Measured properties

formula & method & quadrupole splitting [mm/s] \\
\hline
Sm2BaZn0.99Fe0.01O5 (Pnma, powder, additional doublet, besides main one near 0.8 mm/s, for Fe, 298 K) & experiment & 1.37 \\
Zn0.3Fe2.7O4 (powder, spinel, octahedral B site, non-magnetic doublet component, for Fe, 298 K) & experiment & 0.47 \\
PrFe4B4 (R1+eFe4B4 tetragonal (eta phase), approximate formula, slight rare-earth excess, for Fe, 300 K) & experiment & 0.584 \\
FeO(OH) (powder, lepidocrocite, minor natural ore component, for Fe, 298 K) & experiment & 0.53 \\
(Fe2O3)0.65(SrO)0.35 (amorphous, paramagnetic doublet, for Fe, 299 K) & experiment & 0.92 \\
Mg0.9Fe0.1SiO3 (garnet, Fe3+; quenched from 18 GPa, 1800 C, for Fe, 298 K) & experiment & 0.48 \\
ZnFeF5(H2O)2 (Fe3+ site, for Fe, 77 K) & experiment & 0.553 \\
FeGe (P213, cubic B20, paramagnetic state, for Fe, 700 K) & experiment & 0.07 \\
Mg0.44Fe0.20Ca0.36SiO3 (augite, Fe2+ at M2 site, natural sample, for Fe, 77 K) & experiment & 2.06 \\
Pr1.105Fe4B4 (for Fe, 300 K) & experiment & 0.584 \\
K2FeF5 (powder, for Fe, 300 K) & experiment & 0.72 \\
Sr2Fe1.04Ru0.96O6 (Pnma, polycrystal, Fe4+ minor subspectrum, above 90 K, for Fe) & experiment & 0.22 \\
Fe9(PO4)O8 (Fe(4) octahedral Fe(II), first doublet, fit model I, for Fe, 292 K) & experiment & 1.31 \\
FeAsO4 (powder, for Fe, 298 K) & experiment & 0.67 \\
SrTeO3 (for Te, 80 K) & experiment & 5.97 \\
Y13.5Fe44.5B42 (for Fe, 4.2 K) & experiment & 0.54 \\
Ba2FeO4 (for Fe, 85 K) & experiment & 0.36 \\
Fe2SiO4 (fayalite, paramagnetic; other of two Fe2+ sites, M1 or M2 not identified, for Fe, 1000 K) & experiment & 1.4 \\
Y3Fe5O12 (amorphous, for Fe, 298 K) & experiment & 1.12 \\
ZnFeF5(H2O)7 (Fe3+ in FeF5(OH2) octahedra, for Fe, 293 K) & experiment & 0.47 \\
K2Na5Fe15(PO4)12(OH)2 (arrojadite, Fe2+, M4,7 site, 16% area, natural mineral, for Fe, 298 K) & experiment & 1.73 \\
Te78.4Ga19.6Sn2.0 (amorphous, mean of fitted distribution, octahedral Sn site, rapidly quenched, for Sn, 77 K) & experiment & 0.58 \\
Fe2O3 (powder, haematite, magnetically split sextet; minority phase in mixture, for Fe, 295 K) & experiment & 0.23 \\
Fe6(OH)12SO4(H2O)8 (P-3m1, green rust GR2(SO4), Fe(II) site; about 8 H2O, for Fe, 77 K) & experiment & 2.88 \\